compound & method & effective paramagnetic moment [μB] \\
\hline
GdNi5 (Haucke phase, for Gd) & experiment & 7.87 \\
Cr(NH3)2SO4 (for Cr, 90 K) & experiment & 4.26 \\
TbN (Fm-3m, NaCl type, for Tb) & experiment & 9.7 \\
YbCuGe (Curie-Weiss fit above 100 K, for Yb, along c) & experiment & 4.43 \\